Laboratory data

Fe4N (γ', 0 K) | experimental | saturation moment per atom 1.8 μB
Mn5Ge3 | experimental | saturation moment per atom 1.69 μB
Yb2V2O7 (Fd-3m, pyrochlore, fields up to 1.5 T, 4.2 K) | experimental | saturation moment per atom 0.487 μB
Gd (low-temperature saturation in applied field, 0 K) | experimental | saturation moment per atom 7.55 μB
Er (ferromagnetic moment near 0 K, along 30 deg to c) | experimental | saturation moment per atom 9.1 μB
Ni1.68Co0.32Mn1.24Fe0.04Ga0.72 (tetragonal, at 5 T, martensitic state, 5 K) | experimental | saturation moment per atom 0.564 μB
PrCo4B (P6/mmm) | experimental | saturation moment per atom 0.917 μB
CoFe2O4 (Fd-3m, inverse spinel) | experimental | saturation moment per atom 0.514 μB